Values from experiment

Sb2Te3 | experimental | heat of fusion 100.1 kJ/mol
FeCl2 | experimental | heat of fusion 43 kJ/mol
N2O4 (cubic) | experimental | heat of fusion 14.65 kJ/mol
Fe (bcc) | experimental | heat of fusion 13.81 kJ/mol
KBF4 (II, at 843 K, from enthalpy data) | experimental | heat of fusion 17.66 kJ/mol
Li2SiO3 | experimental | heat of fusion 28 kJ/mol
SnCl2 | experimental | heat of fusion 12.76 kJ/mol
NiS | experimental | heat of fusion 30 kJ/mol